Experimental results

By experiment, one obtains for Si (listed as n-Si, 300 K) a linear thermal expansion coefficient of 2.6 10⁻⁶/K.

Measurements on Mg (P63/mmc, polycrystal, hcp, 223 K) yield a linear thermal expansion coefficient of 23.8 10⁻⁶/K.